[measured] Ca2Fe5Si8O22(OH)2 (ferrotremolite, 298 K): unit cell = a = 9.97 Å, b = 18.34 Å, c = 5.3 Å
[measured] K8SeS3Mo6O33(H2O)5.5: unit cell = a = 10.285 Å, b = 11.445 Å, c = 16.776 Å
[measured] NiP (NiP type, annealed at 880 C, multiphase sample): unit cell = c = 6.893 Å
[measured] Sr2La8Si6O26 (apatite): unit cell = a = 9.69 Å, c = 7.22 Å